By experiment, one obtains for Cr2S3 (P-31c) a unit cell of a = 5.939 Å, c = 11.192 Å. Measurements on EuGe (CrB type) yield a unit cell of a = 4.72 Å. Measurements on InN (P63mc, powder, wurtzite, low N vacancy content) yield a unit cell of a = 3.548 Å. Measurements on Cs(NpO2)(NO3)3 (R-3m) yield a unit cell of a = 9.5 Å, c = 9.75 Å. By experiment, one obtains for Mg(NO3)2(H2O)4 (monoclinic) a unit cell of a = 15.71 Å, b = 9.015 Å, c = 12.77 Å. By experiment, one obtains for ErRhO3 (orthorhombic) a unit cell of a = 5.216 Å, b = 5.712 Å, c = 7.561 Å. Measurements on Ni0.66Mo6Se8 (triclinic, 298 K) yield a unit cell of a = 6.73 Å, b = 6.58 Å, c = 6.75 Å. By experiment, one obtains for PbVO3 (P4mm, tetragonal) a unit cell of a = 3.8 Å, c = 4.67 Å. By experiment, one obtains for Na2Sb4O7 a unit cell of a = 11.03 Å, b = 16.92 Å, c = 9.64 Å. Measurements on YB6 (Pm-3m, polycrystal, CaB6 type, prepared by borothermal method) yield a unit cell of a = 4.102 Å. Measurements on CBr4 (I (face-centred cubic)) yield a unit cell of a = 8.82 Å. Measurements on Rb2CsCeF7 (cubic, (NH4)3ZrF7 type) yield a unit cell of a = 9.666 Å. By experiment, one obtains for CaNi5 (P6/mmm, Zn5Ca type) a unit cell of a = 4.96 Å, c = 3.95 Å. Measurements on SiC (6H, 298 K) yield a unit cell of a = 3.08 Å, c = 15.12 Å. By experiment, one obtains for YBa2Cu3O7 (orthorhombic, 298 K) a unit cell of a = 3.82 Å, b = 3.88 Å, c = 11.672 Å. By experiment, one obtains for NaOH (B33 type) a unit cell of a = 3.4 Å, b = 11.32 Å, c = 3.4 Å.